Values from experiment

| formula | optical gap [eV], experimental |
|---|---|
| BN (monolayer, hexagonal, direct exciton emission energy, low temperature, not the quasiparticle gap, photoluminescence) | 6.08 |
| LaFe0.25Cr0.75O3 (perovskite, approximate value, diffuse reflectance UV-vis) | 2.0 |